Laboratory data

As measured, Si (p-type, Si-ion implanted, annealed at 680 C, DLTS activation energy, for {311} extended defect) is found to have a defect level above the valence band of 0.5 eV.
SiC (acceptor, one of two levels of double acceptor, simplified analysis, for Be, Hall) was studied experimentally, and its defect level above the valence band equals 0.42 eV.